Values from experiment

Experiment gives Mg1.84Fe0.16SiO4 (olivine, olivine, 92% forsterite, 298 K) an elastic constant C44 of 64.6 GPa.
Experiments find that LiI (Fm-3m, NaCl type, 295 K) has an elastic constant C44 of 14.07 GPa.
Experiment gives NH4H2PO4 (tetragonal, 293 K) an elastic constant C44 of 9.1 GPa.
Experiments find that Pb0.71Sn0.29Te (Fm-3m, NaCl structure, 298 K) has an elastic constant C44 of 13.1 GPa.
Experiments find that LiGaO2 (orthorhombic) has an elastic constant C44 of 57.1 GPa.
Experiment gives RbI (Fm-3m, rock-salt, 300 K) an elastic constant C44 of 2.9 GPa.
Experiments find that Si (Fd-3m, diamond, 298 K) has an elastic constant C44 of 79.619 GPa.
Experiments find that Al (293.2 K) has an elastic constant C44 of 27.83 GPa.
Experiments find that Ta (Im-3m, bcc, adiabatic, 300 K) has an elastic constant C44 of 82.49 GPa.
Experiments find that KCl (sylvite, 298 K) has an elastic constant C44 of 6.3 GPa.
Experiment gives FeS2 (pyrite, 573 K) an elastic constant C44 of 100.5 GPa.
Experiments find that Ge (high purity, 273 K) has an elastic constant C44 of 67.25 GPa.
Experiment gives Fe2SiO4 (400 K) an elastic constant C44 of 31.7 GPa.
Experiments find that Er (P63/mmc, hcp, 300 K) has an elastic constant C44 of 27.53 GPa.
Experiment gives Al4SiO8 (mullite, 298 K) an elastic constant C44 of 109.49 GPa.
Experiments find that LiNbO3 (trigonal 3m, 298 K) has an elastic constant C44 of 60 GPa.
Experiments find that RbH2PO4 (I-42d, tetragonal, 293 K) has an elastic constant C44 of 10.2 GPa.
Experiments find that Ir (298 K) has an elastic constant C44 of 268.82 GPa.
Experiment gives KCl (898 K) an elastic constant C44 of 5.3 GPa.
Experiments find that H2O (ice) has an elastic constant C44 of 3.26 GPa.
Experiment gives SrO an elastic constant C44 of 56 GPa.
Experiment gives Ti0.720Nb0.201Ta0.046Zr0.033 (Im-3m, β (bcc), composition converted from wt%) an elastic constant C44 of 32.4 GPa.
Experiments find that Ag has an elastic constant C44 of 46.13 GPa.
Experiments find that NaCl (halite, 800 K) has an elastic constant C44 of 10.98 GPa.